Laboratory data

As measured, S (β-monoclinic, 298.16 K) is found to have a heat capacity of 5.7 cal/(mol K).
SrCO3 (SOL-A, 298 K) was studied experimentally, and its heat capacity equals 20 cal/(mol K).
As measured, Al2SiO5 (Pnnm, andalusite, 300 K) is found to have a heat capacity of 29 cal/(mol K).
As measured, Fe2O3 (298 K) is found to have a heat capacity of 25 cal/(mol K).
As measured, SrO2 (298.15 K) is found to have a heat capacity of 16 cal/(mol K).
Ca3Si2O7 (298 K) was studied experimentally, and its heat capacity equals 51 cal/(mol K).
As measured, Ag2O (298 K) is found to have a heat capacity of 16 cal/(mol K).
As measured, CaZrO3 (298 K) is found to have a heat capacity of 24 cal/(mol K).
As measured, Ni (298 K) is found to have a heat capacity of 6.1 cal/(mol K).
As measured, Mg(NO3)2 (298 K) is found to have a heat capacity of 34 cal/(mol K).